Measured properties

Nd0.5Sr0.5MnO3 (perovskite, ferromagnetic metallic above 150 K) by measurement -> Curie temperature 250 K